B₄Rh₄Tm is a metal (Eg = 0 eV).

For thulium(III) sulfide (Tm₂S₃), Eg = 2.43 eV.